Values from experiment

## BaTiO3 (4mm, clamped, along c)
Lab-measured results
static permittivity: 110

## Ga0.1Al0.9PO4 (clamped (constant strain), at 30 MHz, along a)
Lab-measured results
static permittivity: 5.34

## SrNb2O6 (ceramic, at 6.5 GHz)
Lab-measured results
static permittivity: 20.1

## Pb0.88Sn0.12Te (Fm-3m, rocksalt, at low temperature, approximate)
Lab-measured results
static permittivity: 2500

## BaTi0.95Fe0.05O3 (ceramic, microwave frequency, oxygen-deficient (O3-delta))
Lab-measured results
static permittivity: 82

## ZnSe (component 11, clamped and unclamped equal, at 10 kHz, 298 K)
Lab-measured results
static permittivity: 9.12

## Li0.5Nd0.5TiO3 (ceramic, perovskite, microwave frequency (GHz), over 98% dense)
Lab-measured results
static permittivity: 75.4

## FeO (Fm-3m, rocksalt, nonstoichiometric Fe1-xO)
Lab-measured results
static permittivity: 32.8

## KTa0.6Nb0.4O3 (film, at 30 GHz, 300 nm epitaxial film on MgO)
Lab-measured results
static permittivity: 241

## Ba0.4Na0.2NbO3 (mm2, constant stress, along b)
Lab-measured results
static permittivity: 242

## AgInTe2 (in the basal plane)
Lab-measured results
static permittivity: 8.1

## Ba2Ti9O20 (ceramic, at 4 GHz)
Lab-measured results
static permittivity: 39.8

## TeO2 (P41212, paratellurite, clamped, along a)
Lab-measured results
static permittivity: 22.7

## CaF2 (Fm-3m, fluorite, 298 K)
Lab-measured results
static permittivity: 6.92

## TiO2 (ceramic, at about 2.7 GHz, commercial substrate)
Lab-measured results
static permittivity: 81

## TiO2 (ceramic, at 60 Hz, typical value)
Lab-measured results
static permittivity: 90

## SiO2 (quartz, at 900 GHz, along c, 298 K)
Lab-measured results
static permittivity: 4.65

## K2S4O6 (at 1.8 MHz, 293 K)
Lab-measured results
static permittivity: 5.5

## LiF (at 100 kHz, 353 K)
Lab-measured results
static permittivity: 9.11

## C (diamond, type I, at 1 kHz, 300 K)
Lab-measured results
static permittivity: 5.87

## BaTi4O9 (ceramic, at microwave frequency)
Lab-measured results
static permittivity: 37

## Li3BO3 (ceramic, microwave frequency, sintered at 600 C)
Lab-measured results
static permittivity: 5

## SrTiO3 (at 10-1000 GHz, 80 K)
Lab-measured results
static permittivity: 1900

## Ca0.6Sm0.4Ti0.6Ga0.4O3 (ceramic, microwave frequency)
Lab-measured results
static permittivity: 42